Laboratory data

compound & method & Curie temperature [°C] \\
\hline
Fe80Ga20 (Im-3m, A2, approximate) & experiment & 660 \\
Co0.21Pt0.79 (slowly cooled alloy) & experiment & 33 \\
MgFe2O4 (spinel, fraction 0.23 of A sites occupied by Mg) & experiment & 331 \\
NiFeGa0.267Al0.733O4 (Fd-3m, spinel) & experiment & 199 \\
MgGa0.2Fe1.8O4 (Fd-3m, polycrystal, spinel, slowly cooled) & experiment & 322 \\
Ni80Fe16Mo4 (crystalline alloy) & experiment & 460 \\
Mg0.6Zn0.25Mn0.45Fe1.7O4 (Fd-3m, ceramic, spinel) & experiment & 190 \\
Fe0.990Si0.010 & experiment & 765 \\
Fe2O3 (maghemite (γ, cubic), approximate; metastable, converts to hematite on heating) & experiment & 645 \\
Fe7Se8 (NiAs-derived) & experiment & 187 \\
MgMn0.45Fe1.4Sn0.15O4 (Fd-3m, ceramic, spinel) & experiment & 160 \\
Mn0.79Zn0.21Fe2O4 (Fd-3m, spinel) & experiment & 210 \\
PbFe12O19 (M-type hexagonal ferrite) & experiment & 452 \\
Mn2Sn (approximate) & experiment & 0 \\
Y2.3Ce0.7Fe4.2Al0.8O12 (film, sputtered on GGG substrate) & experiment & 180 \\
Li0.5Fe2.5O4 (ceramic, spinel) & experiment & 620 \\
Fe40Pt60 (film, approximate, on MgO (100) substrate) & experiment & 325 \\
Fe3O4 (Fd-3m, magnetite, inverse spinel, approximate) & experiment & 580 \\
Fe0.879Si0.121 (polycrystal, Fe-6.5 wt% Si, rapidly quenched) & experiment & 700 \\
Fe3C (cohenite) & experiment & 215 \\
Fe0.9Ni0.1 & experiment & 750 \\
Mg1.2Fe1.6Sn0.2O4 (Fd-3m, spinel, quenched from 900 C) & experiment & 148 \\
Co & experiment & 1160 \\
Li0.36Zn0.2Ni0.08Fe2.36O4 (ceramic, spinel) & experiment & 566 \\